formula	linear thermal expansion coefficient (experimental) [10⁻⁶/K]
FeS (pyrrhotite, along c)	0.63
Si (along a)	2.59
La2NiO4 (Fmmm, ceramic, in air, mean over linear region between room temperature and 900 C, oxygen content nominal)	13.1
ZrO2 (polycrystal, cubic)	10.5
LiB3O5 (powder, orthorhombic, along c, 323 K)	-88
Be3Al2Si6O18 (beryl, in the basal plane, 273 K)	0.84
Y2O3 (300 K)	6.63
Fe (Im-3m, delta (bcc), 99.9+% purity, 1661 to 1775 K)	23.6
Si3N4	2.35
MgO (nominal value, reference material for 293-1800 K)	10
CdS (hexagonal, along c)	2.6
Mn(PO3)2 (amorphous, glass, below glass transition, heated at 5 K/min)	11.5